compound, source, monoclinic angle β [°]
"MgTlPO4 (tridymite-like, monoclinic)", experimental, 91.91
GdCa4O(BO3)3, experimental, 101.25
(K0.88Na0.07Ca0.03)Fe2.4Ti0.22Mg0.12Mn0.05Al0.09Al1.2Si2.8O10(OH)1.4F0.22Cl0.05 (annite 1M), experimental, 100.63
CdSO4(H2O), experimental, 121.86
CdEr4S7 (monoclinic), experimental, 106
Na3Mg3Al3Si7O22(OH)2 (nyböite), experimental, 104.11
NbOBr2 (NbOCl2 type), experimental, 105
"Ca0.979Sr0.021C2O4(H2O) (powder, whewellite)", experimental, 109.57
Ba2(V5O8)(PO4)4 (I1m1 setting), experimental, 103.38
Mg2(CO3)(OH)2(H2O)3 (artinite), experimental, 99.16
DyTaO4 (M' (monoclinic)), experimental, 96.52
Ca3Si2O7 (rankinite), experimental, 120.1
CrPS4, experimental, 91.88
(N2S2SeCl)(AlCl4) (P21/n setting), experimental, 92.65
Eu2GeS4 (monoclinic), experimental, 108.1
"Cd4SiSe6 (α, monoclinic)", experimental, 110
I5AsF6, experimental, 128.51
Hg2ClO (terlinguaite), experimental, 106
MnFe2(PO4)2(OH)2(H2O)8 (pseudolaueite), experimental, 104.63
YBr3(H2O)6 (monoclinic), experimental, 93.44
In8.38Pb5Bi1.62S20 (monoclinic), experimental, 103.59
"(Lu0.2Yb0.2Er0.2Tm0.2Sc0.2)2Si2O7 (powder, β)", experimental, 101.9
"PbMnO2(OH) (quenselite, P2/a setting)", experimental, 93
Al4(OH)10SO4(H2O)4 (basaluminite), experimental, 104.1